Reported measurements

Cd3P2 (tetragonal) | lab-measured | melting point 1015 K